Experiment gives Cu(UO2)2(AsO4)2(H2O)8 (zeunerite, tetragonal) a unit cell of a = 7.13 Å.
Experiments find that CeCo2Ge2 (I4/mmm, CeAl2Ga2 type) has a unit cell of a = 4.071 Å, c = 10.17 Å.
Experiment gives CaFe2(OH)(PO4)2 (melonjosephite) a unit cell of a = 9.542 Å, b = 10.834 Å, c = 6.374 Å.
Experiments find that BeBr2 (orthorhombic) has a unit cell of a = 10.32 Å, b = 5.52 Å, c = 5.54 Å.
Experiments find that La (α, h.c.p. (c = 12.159 A), 298 K) has a unit cell of a = 3.77 Å, c = 12.159 Å.
Experiment gives Ca6Fe2(SO4)3(OH)12(H2O)26 (P63/mmc, Fe ettringite) a unit cell of a = 11.19 Å, c = 22 Å.
Experiment gives RbYbO2 (R-3m, α-NaFeO2 type) a unit cell of c = 19.2 Å.
Experiments find that N2 (α, 21 K) has a unit cell of a = 5.67 Å.
Experiment gives Ca2Al2(OH)10(H2O)3 (C2AH8, AFm phase, monoclinic cell) a unit cell of a = 9.946 Å, b = 5.733 Å, c = 43.138 Å.
Experiments find that RbMnCl3 (P63/mmc, powder, hexagonal, hexagonal BaTiO3 type) has a unit cell of c = 17.815 Å.
Experiment gives La1.25Ba1.75Cu2O5.745 (powder, Sr3Ti2O7-derived, tetragonal) a unit cell of a = 3.892 Å, c = 20.891 Å.
Experiments find that Lu (P63/mmc, hcp) has a unit cell of a = 3.5 Å, c = 5.5 Å.
Experiment gives Na2UO4 (high-temperature orthorhombic) a unit cell of a = 5.97 Å, b = 11.68 Å, c = 5.8 Å.
Experiments find that CsNb2O5F (Fd-3m, powder, pyrochlore-related, 298 K) has a unit cell of a = 10.52 Å.
Experiment gives K2CuCl2SO4 (chlorotionite) a unit cell of a = 7.732 Å, b = 6.078 Å, c = 16.292 Å.
Experiments find that In2AsSe (cubic) has a unit cell of a = 5.914 Å.
Experiments find that Al2Cs6P4 has a unit cell of a = 11.233 Å, b = 8.641 Å, c = 18.986 Å.
Experiments find that Cu6As (P63/mmc, algodonite) has a unit cell of a = 2.6 Å, c = 4.228 Å.
Experiments find that K2FeGe3Se8 (monoclinic, 153 K) has a unit cell of a = 7.409 Å, b = 12.268 Å, c = 34.974 Å.
Experiment gives B6O a unit cell of a = 5.367 Å, c = 12.325 Å.
Experiment gives ZnFe4(SO4)6(OH)2(H2O)20 (zincocopiapite) a unit cell of a = 7.33 Å, b = 18.72 Å, c = 7.35 Å.
Experiments find that RuTe2 (Pa-3, C2 (pyrite type)) has a unit cell of a = 6.37 Å.
Experiments find that TiO (NaCl-related) has a unit cell of a = 4.183 Å.
Experiments find that InSnCo3S2 (rhombohedral) has a unit cell of c = 13.483 Å.